Measured properties

According to lab measurements, Au (twin boundary, approximate) has a grain-boundary energy of 0.01 J/m².

According to lab measurements, Nb (polycrystal, nonspecial (random) boundaries, 2523 K) has a grain-boundary energy of 0.756 J/m².